Laboratory data

Experiment gives CsSc(SO4)2 (P321, powder, trigonal, anhydrous alum type) a unit cell of a = 5.09 Å.